| formula | Néel temperature [K], experimental |
|---|---|
| Tb (upper limit of antiferromagnetic range, printed as Curie point) | 234 |